{"formula": "PrH2.7", "source": "lab-measured", "Curie-Weiss temperature [K]": -34}
{"formula": "La0.4Y0.6TiO3 (Pnma, fit with temperature-independent term)", "source": "lab-measured", "Curie-Weiss temperature [K]": -20}
{"formula": "GdFeSi (P4/nmm, PbFCl type)", "source": "lab-measured", "Curie-Weiss temperature [K]": 165}
{"formula": "ZnCr2O4 (Fd-3m)", "source": "lab-measured", "Curie-Weiss temperature [K]": -392}
{"formula": "CuBrPb2Nb3O10 (P4/mmm)", "source": "lab-measured", "Curie-Weiss temperature [K]": 17.4}
{"formula": "CrCl3", "source": "lab-measured", "Curie-Weiss temperature [K]": 24}
{"formula": "EuAg0.67Si1.33 (P6/mmm, AlB2 type)", "source": "lab-measured", "Curie-Weiss temperature [K]": 21}
{"formula": "FeF2 (body-centred tetragonal)", "source": "lab-measured", "Curie-Weiss temperature [K]": -117}
{"formula": "(La0.4Pr0.6)1.2Sr1.8Mn2O7 (fit to high-temperature paramagnetic data)", "source": "lab-measured", "Curie-Weiss temperature [K]": 255}
{"formula": "CoCl2 (CdCl2 type)", "source": "lab-measured", "Curie-Weiss temperature [K]": 38.1}
{"formula": "LaMnO3 (O' orthorhombic perovskite, approximate, fitted below the O'-rhombohedral transition)", "source": "lab-measured", "Curie-Weiss temperature [K]": 30}
{"formula": "CeCoSi3 (I4mm, BaNiSn3 type)", "source": "lab-measured", "Curie-Weiss temperature [K]": -840}
{"formula": "K2CuF4 (K2NiF4 type, along c)", "source": "lab-measured", "Curie-Weiss temperature [K]": 22.5}
{"formula": "MgNi1.4Zn0.6 (Fd-3m, MgCu2 type, from interpolated susceptibility data, 81-293 K, no diamagnetic correction)", "source": "lab-measured", "Curie-Weiss temperature [K]": -836}
{"formula": "Sr(Cu0.99Zn0.01)2O3 (approximate, Curie-Weiss fit 15-30 K)", "source": "lab-measured", "Curie-Weiss temperature [K]": -2}
{"formula": "Bi1.6Fe0.095Ti2O7 (Fd-3m, pyrochlore, oxygen-deficient, O7-δ)", "source": "lab-measured", "Curie-Weiss temperature [K]": -16}